Laboratory data

In the laboratory, Fe (273 to 373 K) shows a linear thermal expansion coefficient of 11 10⁻⁶/K.
In the laboratory, ThSiO4 (β, monoclinic, along a, 298 K) shows a linear thermal expansion coefficient of 3.9 10⁻⁶/K.
According to lab measurements, Nb (Im-3m, bcc, 373 K) has a linear thermal expansion coefficient of 7.1 10⁻⁶/K.
In the laboratory, Np (α, along a, 293 to 548 K) shows a linear thermal expansion coefficient of 24 10⁻⁶/K.
In the laboratory, LiAlSi2O6 (β-spodumene, 298 to 1273 K) shows a linear thermal expansion coefficient of 1 10⁻⁶/K.
According to lab measurements, Au (drawn wire, 273 to 373 K) has a linear thermal expansion coefficient of 14 10⁻⁶/K.
In the laboratory, Sn (289 to 372 K) shows a linear thermal expansion coefficient of 23 10⁻⁶/K.
According to lab measurements, GaAs (negative minimum of expansion, 30 K) has a linear thermal expansion coefficient of -0.5 10⁻⁶/K.
According to lab measurements, Zn3P2 (300 K) has a linear thermal expansion coefficient of 8.3 10⁻⁶/K.
According to lab measurements, Si3N4 (ceramic, pressureless sintered, 293 to 1273 K) has a linear thermal expansion coefficient of 3.7 10⁻⁶/K.
According to lab measurements, Se (amorphous, 200 K) has a linear thermal expansion coefficient of 40 10⁻⁶/K.
According to lab measurements, Nb (sealing metal) has a linear thermal expansion coefficient of 7.8 10⁻⁶/K.
In the laboratory, B4C (ceramic) shows a linear thermal expansion coefficient of 3.1 10⁻⁶/K.
In the laboratory, Ag (temperature range not stated; applied to cooling from 730 to 230 C) shows a linear thermal expansion coefficient of 20 10⁻⁶/K.
In the laboratory, Si (cubic, 293 to 1073 K) shows a linear thermal expansion coefficient of 3.8 10⁻⁶/K.
In the laboratory, Cu (commercially pure wrought copper, C10100-C10300, 293 to 373 K) shows a linear thermal expansion coefficient of 17 10⁻⁶/K.